| formula | electron mobility [cm²/(V s)], experimental |
|---|---|
| ZnS (purest material, drift, 300 K) | 180 |
| In2O3 (film, 4.7e+20 carriers per cm³, undoped, evaporated film) | 74 |